Reported measurements

composition & method & density [kg/m³] \\
\hline
SnTe (cubic, 300 K) & experiment & 6383 \\
PbO (P4/nmm, litharge, α) & experiment & 9280 \\
ZrN (theoretical, fully dense) & experiment & 7290 \\
PrVO4 (I41/amd) & experiment & 4820 \\